{"formula": "Nd (P63/mmc, dhcp, complex structure)", "source": "measured", "magnetic order": "antiferromagnetic"}
{"formula": "Cr2Se3 (monolayer, MBE-grown, weak ferromagnetism)", "source": "measured", "magnetic order": "ferromagnetic"}
{"formula": "LaKMn0.95Fe0.05MoO6 (P222, polycrystal, orthorhombic double perovskite)", "source": "measured", "magnetic order": "ferromagnetic"}
{"formula": "Cu3Co2SbO6 (delafossite-related, zigzag order)", "source": "measured", "magnetic order": "antiferromagnetic"}
{"formula": "NaMnF3 (Pnma, GdFeO3 type, G-type, weak ferromagnetism from canting)", "source": "measured", "magnetic order": "antiferromagnetic"}
{"formula": "K2NiF4", "source": "measured", "magnetic order": "antiferromagnetic"}
{"formula": "Fe9S10 (hexagonal pyrrhotite, 300 K)", "source": "measured", "magnetic order": "antiferromagnetic"}
{"formula": "UO2 (cubic)", "source": "measured", "magnetic order": "antiferromagnetic"}